Measurements on Ca(UO2)2(PO4)2(H2O)2 (meta-autunite (8 A hydrate), orthorhombic) yield a unit cell of a = 6.55 Å, b = 7.05 Å, c = 8.16 Å.